SnBi2S4 ($E_g$ = 0.54 eV) is a semiconductor.

The valence and conduction bands of Bi2O3 (α) are separated by approximately 2.85 eV.

What is the bandgap of Bi3Rh? It has none, as it is a metal.

What is the bandgap of BiLi? It has none, as it is a metal.